Reported measurements

Na3.10Eu2.90GaAs4 (hexagonal, X-ray density, 200 K) | measured | density 4.98 g/cm³
MnCO3 (rhodochrosite) | measured | density 3.663 g/cm³
AgPbSb3S6 (orthorhombic) | measured | density 5.35 g/cm³
SiO2 (keatite, 298 K) | measured | density 2.5 g/cm³
Fe (ingot iron, 99.9+%) | measured | density 7.86 g/cm³
InN (cubic) | measured | density 6.97 g/cm³
SiO2 (quartz, at 273 or 293 K) | measured | density 2.65 g/cm³
C (amorphous, film, diamond-like carbon, filtered arc, film stress 8.4 GPa) | measured | density 3.1 g/cm³
FeCO3 (R-3c, siderite, specific gravity) | measured | density 3.96 g/cm³
NH4Cl (sal-ammoniac) | measured | density 1.519 g/cm³
Cs (293 K) | measured | density 1.873 g/cm³
VI3 (R-3) | measured | density 5.2 g/cm³